formula & method & linear thermal expansion coefficient [10⁻⁶/K] \\
\hline
Bi2V0.8Ti0.2O5.5 (γ, oxygen-deficient (5.5-δ), 873 to 1073 K) & experiment & 9.9 \\
Ag0.906Mn0.094 (well-annealed alloy, 293 K) & experiment & 19 \\
H2O (ice, 246 to 271 K) & experiment & 51 \\
KH2PO4 (KDP type, mean over the temperature range investigated, along c) & experiment & 47 \\
Al2O3 (α, along a, 273 to 1723 K) & experiment & 8.3 \\
CaSO4(H2O)2 (gypsum, along third principal axis of thermal ellipsoid, 285 to 298 K) & experiment & 29 \\
SiO2 (quartz, in the basal plane, 473 K) & experiment & 18 \\
Be (P63/mmc, hcp, 273 to 373 K) & experiment & 12 \\
Mn3O4 (298 to 1073 K) & experiment & 8.8 \\
Mn0.055Ag0.945 (474 K) & experiment & 20 \\
YBa2Cu3O7 (orthorhombic, oxygen content 7-delta, along a) & experiment & 14 \\
MgO (543 K) & experiment & 13 \\
H2O (ice, 273 K) & experiment & 53 \\
NdBa0.5Sr0.5Co1.8Cu0.2O5.42 (P4/mmm, ceramic, tetragonal double perovskite, mean, in air, 673 to 873 K) & experiment & 22 \\
Al2O3 (trigonal) & experiment & 8.4 \\
Al2O3 (along c, 293 K) & experiment & 5.6 \\